The valence and conduction bands of SbSBr are separated by 2.22 eV.

The accepted value for the band gap of BaCdGeS4 is 2.58 eV.